Reported measurements

According to lab measurements, Ru (enthalpy of atomisation) has a cohesive energy of 651.5 kJ/mol.
According to lab measurements, Li (standard enthalpy of atomization) has a cohesive energy of 160 kJ/mol.
According to lab measurements, K (bcc) has a cohesive energy of 90.8 kJ/mol.
According to lab measurements, Sb has a cohesive energy of 265 kJ/mol.
According to lab measurements, La (standard enthalpy of atomisation) has a cohesive energy of 431 kJ/mol.
According to lab measurements, Fe has a cohesive energy of 400 kJ/mol.
According to lab measurements, Sn (formation enthalpy of monatomic gas) has a cohesive energy of 300.7 kJ/mol.
According to lab measurements, Bi (atomisation enthalpy at 298.15 K, 298.15 K) has a cohesive energy of 207 kJ/mol.
In the laboratory, La (heat of sublimation) shows a cohesive energy of 430.1 kJ/mol.
In the laboratory, Ni (formation enthalpy of gaseous atoms at 25 C, 298 K) shows a cohesive energy of 430 kJ/mol.
According to lab measurements, NaCl (sum over several changes of state) has a cohesive energy of 641 kJ/mol.
In the laboratory, Cs (sublimation enthalpy to gaseous atoms) shows a cohesive energy of 78 kJ/mol.